Experimental results

Experiment gives Fe0.01Co0.99Sb3 (skutterudite, nominal Fe content, for Fe) an effective paramagnetic moment of 1.23 μB.